Measured properties

In the laboratory, MnCO3 (polycrystal, specific heat maximum) shows a Néel temperature of 29.5 K.
According to lab measurements, CoZnTiO4 (Fd-3m, ceramic, spinel) has a Néel temperature of 28 K.